Values from experiment

| composition | heat capacity [J/(mol K)], lab-measured |
|---|---|
| W (Im-3m, bcc, 298.15 K) | 24.27 |
| ZnCO3 (298.15 K) | 79.9 |
| Cu (Fm-3m, fcc, 293 K) | 24.4 |
| K | 29.5 |
| Si (298 K) | 19.04 |
| Sn (I41/amd, white, 286.2 K) | 26.694 |
| C (pyrolytic graphite, 300 K) | 8.52 |
| Pb (mean over range, 292 to 321 K) | 27.3 |
| Nb (mean over range, 273 to 373 K) | 25.4 |
| C (diamond, 298 K) | 6.13 |
| Na | 28.21 |
| Sc2O3 (300 K) | 94.55 |
| Bi2O3 (298 K) | 113.8 |
| Pb (listed as c_v, 293 K) | 26.7 |
| Ir (Fm-3m, fcc, 298 K) | 24.98 |
| WC | 37.2 |
| Ag (ordinary temperatures) | 25.6 |
| Fe2SiO4 (fayalite (olivine)) | 136 |
| Au (at about 50 C, 323 K) | 24.7 |
| Ag (commercial high purity, 298 K) | 25.2 |
| MgB4 (corrected for impurities, 299.53 K) | 70.35 |
| CaS (298 K) | 47 |
| FeS (troilite, 298.15 K) | 50.5 |
| Pu (monoclinic, 293 K) | 33.7 |
| V2O5 (298 K) | 131 |
| Cd (273 K) | 25.84 |
| V2O3 (298 K) | 103.23 |
| Mg (single value tabulated for 0-300 C) | 24.5 |
| ZrCl4 (P2/c, monoclinic, 298 K) | 119.8 |
| Ca (298 K) | 26.27 |
| Cu (mean over 0-100 C, 273 to 373 K) | 25 |
| Si (film, LPCVD polycrystalline film, 300 K) | 21.6 |